K3Li2Nb5O15 (at 1064.2 nm, tetragonal, d15) by measurement -> second-harmonic coefficient 6.2 pm/V
RbPSe6 (chi(2) rather than d) by measurement -> second-harmonic coefficient 149.4 pm/V
ZnO (at 1058.2 nm, d33) by measurement -> second-harmonic coefficient -7 pm/V
BaMgF4 (at 1064 nm, d24) by measurement -> second-harmonic coefficient 0.023 pm/V
ZnS (P63mc, at 1064 nm, α, d33) by measurement -> second-harmonic coefficient 12.5 pm/V
LiKSO4 (at 694.3 nm, hexagonal, d33) by measurement -> second-harmonic coefficient 0.71 pm/V
KNbO3 (at 1060 nm, d33) by measurement -> second-harmonic coefficient -19.6 pm/V
LiTaO3 (d33) by measurement -> second-harmonic coefficient 10.7 pm/V
Li2SO4(H2O) (d23) by measurement -> second-harmonic coefficient 0.25 pm/V
BaTiO3 (at 1060 nm, tetragonal 4mm, d31) by measurement -> second-harmonic coefficient 20 pm/V
(NH4)2SO4 (d33, point group mm2 phase) by measurement -> second-harmonic coefficient 0.5 pm/V
Te (at 28000 nm, trigonal (32), d11) by measurement -> second-harmonic coefficient 574 pm/V
CdSe (at 10600 nm, wurtzite, d31) by measurement -> second-harmonic coefficient -18 pm/V
Ba(NO2)2(H2O) (d31) by measurement -> second-harmonic coefficient 1.14 pm/V
LiIO3 (d33) by measurement -> second-harmonic coefficient 4.5 pm/V
KH2PO4 (d36 (printed as d63), approximate) by measurement -> second-harmonic coefficient 0.5 pm/V